Rh2S3
Gap: 0.8 eV

TlV6S8
Gap: 0 eV

K2SnAs2S6
Gap: 1.89 eV

Cu3AsS4
Gap: 1.24 eV